Experiment gives Ru (annealed pure metal) a Vickers hardness of 360 kgf/mm².
Experiment gives Mg (polycrystal, hot-extruded, transverse, >99.9% purity) a Vickers hardness of 40 kgf/mm².